Al (along [111]) by measurement -> Young's modulus 75.8 GPa